Values from experiment

composition	optical gap (measured) [eV]
Hg2.4In0.4Te3 (20 mol% In2Te3 in Hg3Te3)	0.35
CuIn0.866Ga0.134S2 (film, chalcopyrite, direct, p-type, electrodeposited, Ga fraction from EDX, photocurrent action spectrum)	1.7
Al2O3 (R-3c, sapphire)	8.3
As2Se3 (amorphous, from (αħω)^1/2 extrapolation, 298 K)	1.76
Sb2Se3 (film, direct, electrodeposited film, optical absorption)	1.04
As2S3 (amorphous, film, thermally evaporated, annealed 150 °C 1 h, As-rich by EDX, Tauc plot)	2.35
SnO2 (film, direct allowed, 78 nm thick on quartz, UV-VIS transmission Tauc plot)	3.46
Si0.42Ge0.58 (amorphous, film, hydrogenated alloy (a-Si1-xGex:H), optical absorption)	1.25
CF (fluorographene, fluorinated graphene paper, approximate, optical transmission)	3.1
Zn0.975Ni0.025O (P63mc, film, wurtzite, direct, nominal 2.5 at% Ni, spray-deposited, Tauc plot, 298 K)	3.19
Se71Te20Bi9 (amorphous, film, Tauc plot, 298 K)	0.6
SiC (P63mc, 4H, transmission and reflectivity, 298 K)	3.2
Si0.95C0.05 (amorphous, film, hydrogenated (a-Si1-xCx:H), Tauc plot)	1.83
CeO2 (Fm-3m, fluorite)	3.19
Si0.905H0.095 (amorphous, film, a-Si:H, 9.5 at.% H, deposited at 75 C)	1.9
CuGaSe2 (film, Cu-poor, vacuum evaporated)	1.72